Laboratory data

- Al2TiO5 (orthorhombic, 298 K): density (measured) 3.67 g/cm³
- KNa2Al4(B2O5)3Cl3(H2O)13 (satimolite): density (measured) 2.1 g/cm³
- AgTe (empressite, from X-ray cell): density (measured) 7.58 g/cm³
- Zr (hcp): density (measured) 6.505 g/cm³
- Na6Pd(SO3)4(H2O)2 (I41/a, tetragonal): density (measured) 2.75 g/cm³
- TiB2 (P6/mmm, AlB2 type): density (measured) 4.52 g/cm³
- Na3.98Ca1.02GaSb3 (monoclinic, calculated from lattice parameters, 200 K): density (measured) 3.78 g/cm³
- SiO2 (low moganite, 298 K): density (measured) 2.62 g/cm³